Reported measurements

Q: What heat capacity has been measured for Ge (near room temperature)?
A: 23.4 J/(mol K).